Values from experiment

Q: What density has been measured for NH4Cl (Pm-3m, sal ammoniac)?
A: 1.532 g/cm³.

Task: give the experimental result for Ni (commercial purity, typical value, 298 K).
Answer: density 8.89 g/cm³

Task: give the experimental result for SiC (F-43m, zincblende, 300 K).
Answer: density 3.17 g/cm³

Q: What density has been measured for Cu (polycrystal, electrodeposited, fluoborate bath, fibrous structure)?
A: 8.926 g/cm³.

Q: What density has been measured for FeAs2 (loellingite, 299 K)?
A: 7.476 g/cm³.

Task: give the experimental result for Ca2Zn(AsO4)2(H2O)2 (P-1, gaitite).
Answer: density 3.8 g/cm³

Task: give the experimental result for Pb2(SO4)(SeO4) (olsacherite).
Answer: density 6.72 g/cm³

Task: give the experimental result for NaBF4 (ferruccite, calculated from X-ray cell).
Answer: density 2.511 g/cm³

Task: give the experimental result for NH4Pr(SO4)2(H2O)4 (298 K).
Answer: density 2.56 g/cm³

Task: give the experimental result for HoAl3 (cubic).
Answer: density 5.324 g/cm³

Task: give the experimental result for Mo0.682Re0.318 (bcc, composition converted from weight percent, 293 K).
Answer: density 13.7 g/cm³

Q: What density has been measured for Cs2LiLaCl6 (Fm-3m, elpasolite, Ce-doped)?
A: 3.3 g/cm³.

Task: give the experimental result for LuF3.
Answer: density 8.33 g/cm³

Q: What density has been measured for KNdO2 (R-3m, α-NaFeO2 type)?
A: 5.16 g/cm³.

Task: give the experimental result for WO2 (monoclinic).
Answer: density 10.82 g/cm³

Q: What density has been measured for CdCe2S4 (I-43d, Th3P4 type)?
A: 5.27 g/cm³.